Experimental results

formula & method & electron mobility [m²/(V s)] \\
\hline
Bi0.95Sb0.05 (5.4e+17 carriers per cm³, 0.002 at% Te doped, single-ellipsoid tensor component mu11, along a, 80 K) & experiment & 43.5 \\
PbTe (1.8e+18 carriers per cm³, n-type, ZrCl4-doped ingot, Hall, 298 K) & experiment & 0.13 \\
InSb (polycrystal, n-type, 273 K) & experiment & 4.5 \\
Pb0.8Sn0.2Te (Fm-3m, NaCl type, 77 K) & experiment & 2.5 \\
InSb (intrinsic, approximate, 300 K) & experiment & 7.7 \\
ZnSe (F-43m, zincblende, 298 K) & experiment & 0.02 \\
InSb (highest observed, 77 K) & experiment & 110 \\
PbSe & experiment & 0.118 \\
ZnS (300 K) & experiment & 0.012 \\
HgTe (F-43m, polycrystal, 1.9e+17 carriers per cm³, zincblende, Hall, 150 K) & experiment & 3.1 \\
Cd3As2 (2.5e+18 carriers per cm³, Hall, 77 K) & experiment & 5.2 \\
Bi (single-ellipsoid tensor component, tilt ignored, from galvanomagnetic data, along binary, 300 K) & experiment & 3.18 \\
InSb (film, 4e+16 carriers per cm³, n-type, 3 um heteroepitaxial layer on GaAs(100), defective near interface, Hall, 300 K) & experiment & 4.5 \\
ZnO (film, 9e+18 carriers per cm³, n-type, MBE-grown buffer layer) & experiment & 0.026 \\
HgTe (intrinsic, 300 K) & experiment & 2.2 \\
Si (4e+13 carriers per cm³, intrinsic, read from graph, 423 K) & experiment & 0.06 \\
ZnSe (highest reported value, Hall, 300 K) & experiment & 0.054 \\
GaAs (n-type, low field, lower conduction band, approximate) & experiment & 0.5 \\
GaP (highest observed, 77 K) & experiment & 0.22 \\
InP (293 K) & experiment & 0.68 \\
InAs0.04Sb0.96 (film, 2.3e+16 carriers per cm³, n-type, melt epitaxy, graphite boat, Hall, 300 K) & experiment & 6 \\
Li (Hall) & experiment & 0.0018 \\
Si (intrinsic, 300 K) & experiment & 0.135 \\
Si (298 K) & experiment & 0.15 \\